formula	electron mobility (experimental) [cm²/(V s)]
Cd2SnO4 (amorphous, film, 2.5e+20 carriers per cm³, pulsed laser deposited at 400 C in O2, Hall, 298 K)	29.7
GaAs (film, 2.9e+14 carriers per cm³, n-type, S-doped epitaxial layer, 300 K)	8250
SiC (P63mc, 6H, maximum value, 300 K)	360
ZnO (film, 1.5e+21 carriers per cm³, Al-doped, 1.6-3.2 at.%, Hall)	49
Si (undoped, 298 K)	1330
ZnO (film, 6.8e+20 carriers per cm³, heavily Ga-doped, DC sputtered on quartz)	7.9
FeSi2 (300 K)	0.26
ZnO (typical of high-quality samples, approximate, Hall, 298 K)	200
HgS (natural crystal, maximum value, along c, 300 K)	30
GaN (n-type, 200 um freestanding HVPE layer, Hall, 273 K)	1425
Si (film, polycrystalline film, heavily phosphorus-doped)	30
In0.53Ga0.47As (film, 2e+12 carriers per cm³, Fe-doped LPE epitaxial layer, approximate value, Hall, 300 K)	6000
In2O3 (film, 8.8e+19 carriers per cm³, 3 at.% Mo-doped, spray pyrolysis, as deposited, Hall)	34.67
C (Fd-3m, film, diamond, n-type, P-doped 7e16 cm-3, {111} CVD film, Hall, 298 K)	660
CdSe (800 K)	200
Hg3Te2I2	10